Measured properties

## K2TiSi6O15 (P-1, at 589 nm, davanite, middle principal value)
Experimental results
refractive index: 1.684

## LiNO3 (R-3c, at 589 nm, in the basal plane)
Experimental results
refractive index: 1.737

## Be2SiO4 (R-3, at 508 nm, phenakite, relative to air, in the basal plane)
Experimental results
refractive index: 1.6586

## Na3Mg(CO3)2Cl (at 589 nm, northupite)
Experimental results
refractive index: 1.5144

## CsEr(SO4)2(H2O)4 (P21/c, at 435 nm, least principal value)
Experimental results
refractive index: 1.542

## Ge (at 97560 nm)
Experimental results
refractive index: 4.0064

## CaCO3 (Pnma, powder, aragonite, single typical value for filler powder)
Experimental results
refractive index: 1.63

## InSb (at 7300 nm, at band gap wavelength)
Experimental results
refractive index: 4

## (H3O)Fe(SO4)2 (at 589 nm, greatest principal value)
Experimental results
refractive index: 1.658

## Na2CaFe2As2Mo6O28(H2O)15 (at 589 nm, sodium betpakdalite, greatest principal value)
Experimental results
refractive index: 1.81

## Ca5(AsO4)3(OH) (at 589 nm, johnbaumite, natural mineral, in the basal plane)
Experimental results
refractive index: 1.687

## Pb3(CO3)2(OH)2 (at 550 nm, mean index)
Experimental results
refractive index: 2.01